Experimental results

SbCl3 (298 K) by measurement -> formation enthalpy -382 kJ/mol
Ca2Fe5Si8O22(OH)2 (ferrotremolite, 298 K) by measurement -> formation enthalpy -10500 kJ/mol
NH4ClO4 (solid, 298 K) by measurement -> formation enthalpy -296 kJ/mol
InBr3 (298 K) by measurement -> formation enthalpy -429 kJ/mol
HBO2 (III, orthorhombic, 298 K) by measurement -> formation enthalpy -798 kJ/mol
SeO2 (P42/mbc, tetragonal, 298.15 K) by measurement -> formation enthalpy -225 kJ/mol
As2O3 (monoclinic, 298 K) by measurement -> formation enthalpy -640 kJ/mol
Re2Te5 (298 K) by measurement -> formation enthalpy -123 kJ/mol
MgF2 by measurement -> formation enthalpy -1120 kJ/mol
UO3 (β) by measurement -> formation enthalpy -1220 kJ/mol
ZnS by measurement -> formation enthalpy -193 kJ/mol
Ta2O5 (β, orthorhombic) by measurement -> formation enthalpy -2050 kJ/mol
SiO2 (α-cristobalite, 298.15 K) by measurement -> formation enthalpy -908 kJ/mol
Cr2O3 (298 K) by measurement -> formation enthalpy -1140 kJ/mol
Cu2TlSe2 (298 K) by measurement -> formation enthalpy -119 kJ/mol
WO3 (298 K) by measurement -> formation enthalpy -837 kJ/mol
MgO2 (298 K) by measurement -> formation enthalpy -622 kJ/mol
CoO (cubic, 298.15 K) by measurement -> formation enthalpy -238 kJ/mol
MnH0.5 by measurement -> formation enthalpy -4 kJ/mol
CaV2O6 (298 K) by measurement -> formation enthalpy -2330 kJ/mol
C (Fd-3m, diamond, relative to graphite, 298 K) by measurement -> formation enthalpy 1.9 kJ/mol
MnO2 (β, 298.15 K) by measurement -> formation enthalpy -520 kJ/mol
Na2PtCl6 (298 K) by measurement -> formation enthalpy -1130 kJ/mol
UO2.25 (298.15 K) by measurement -> formation enthalpy -1130 kJ/mol
CaAl2Si2O8 (anorthite, 298 K) by measurement -> formation enthalpy -4230 kJ/mol
Rb2WBr6 (298 K) by measurement -> formation enthalpy -1110 kJ/mol
(Mg(OH)2)3MgSO4(H2O)8 (298 K) by measurement -> formation enthalpy -6450 kJ/mol
IrBr3 (298.15 K) by measurement -> formation enthalpy -178 kJ/mol
CuO (monoclinic, 298 K) by measurement -> formation enthalpy -162 kJ/mol
Ta2Si (298 K) by measurement -> formation enthalpy -127 kJ/mol
VO2 (monoclinic, 298 K) by measurement -> formation enthalpy -714 kJ/mol
Ho2O3 (298 K) by measurement -> formation enthalpy -1880 kJ/mol